Measured properties

- GaAs (donor, apparent Arrhenius activation energy, suggested identity, for As antisite-As interstitial complex (EL2)): defect level below the conduction band (measured) 0.82 eV
- NaI (donor, thermal dissociation energy W from exp(-W/2kT), additively coloured crystal, for F centre): defect level below the conduction band (measured) 1.5 eV
- GaAs (donor, approximate value, for S): defect level below the conduction band (measured) 0.006 eV
- Si (shallower divacancy level, As-implanted n-type, for divacancy): defect level below the conduction band (measured) 0.23 eV
- CdF2 (Fm-3m, fluorite, donor, Sm on Cd site, crystal heated in Cd vapor, for Sm): defect level below the conduction band (measured) 0.085 eV
- Ge (acceptor, doubly charged state, for Fe): defect level below the conduction band (measured) 0.27 eV
- Si (A-center, for oxygen-vacancy complex): defect level below the conduction band (measured) 0.18 eV
- Ge (second acceptor level (2-/-) of E centre, enthalpy of ionisation, corrected for capture barrier, for P-vacancy pair): defect level below the conduction band (measured) 0.225 eV
- Al0.25Ga0.75As (film, apparent thermal activation energy, for DX center): defect level below the conduction band (measured) 0.23 eV
- SiC (R3m, 15R, single donor (+/0), originally assigned as acceptor, for W): defect level below the conduction band (measured) 1.14 eV
- Ge (acceptor, for Cu): defect level below the conduction band (measured) 0.26 eV
- GaN (electron trap, for Mg): defect level below the conduction band (measured) 0.355 eV